Laboratory data

CdSiO3 (monoclinic) was studied experimentally, and its monoclinic angle β equals 94.79 °.

K0.5Na0.5NbO3 (ceramic, monoclinic perovskite, monoclinic perovskite subcell) was studied experimentally, and its monoclinic angle β equals 90.29 °.

Cu2(OH)3Br (botallackite type) was studied experimentally, and its monoclinic angle β equals 93.5 °.

As measured, KNa2TbSi8O19(H2O)5 (AV-9) is found to have a monoclinic angle β of 90.288 °.

Yb2(SO4)3(H2O)8 was studied experimentally, and its monoclinic angle β equals 101.52 °.

As measured, KAl(H2O)6(SO4)2(H2O)5 (kalinite) is found to have a monoclinic angle β of 98.8 °.

CoSO4(H2O)7 (bieberite) was studied experimentally, and its monoclinic angle β equals 105 °.

As measured, (NH4)NiGa1.84In0.16(PO4)3(H2O)2 (monoclinic) is found to have a monoclinic angle β of 108.64 °.

(NH4)2B3PO7(OH)2 (monoclinic) was studied experimentally, and its monoclinic angle β equals 100.6 °.

As measured, Y2CoMnO6 (double perovskite) is found to have a monoclinic angle β of 89.76 °.

As measured, Na2Mn5FeAl(PO4)6 (bobfergusonite, monoclinic) is found to have a monoclinic angle β of 97.39 °.

KLiMn2Si4O12 (norrishite 1M) was studied experimentally, and its monoclinic angle β equals 98.22 °.